Measured properties

[lab-measured] BaS (apparent (Richardson) work function, depends on cathode activation): work function = 2.4 eV
[lab-measured] W (most densely packed face): work function = 5.3 eV
[lab-measured] Ta ((110) face, bcc): work function = 4.8 eV
[lab-measured] W (Im-3m, A2): work function = 4.5 eV
[lab-measured] Al (Fm-3m, (001) face, fcc): work function = 4.4 eV
[lab-measured] Si ((001) face, clean 2x1 reconstructed surface, doping below 1e18 cm-3): work function = 4.8 eV
[lab-measured] Au (film, evaporated film): work function = 5.5 eV
[lab-measured] Cd (P63/mmc, hcp): work function = 4 eV
[lab-measured] W ((001) face, clean surface): work function = 4.6 eV
[lab-measured] C (monolayer, graphene, monolayer graphene on 6H-SiC(0001), literature reference value): work function = 4.5 eV
[lab-measured] Pd: work function = 5.4 eV
[lab-measured] Co2O3 (Richardson constant A = 2.17e-2 A/cm2/K2): work function = 4.1 eV
[lab-measured] Cu (mean of scattered literature measurements): work function = 4.5 eV
[lab-measured] Ba (average value): work function = 2.5 eV
[lab-measured] W ((100) face, clean surface): work function = 4.7 eV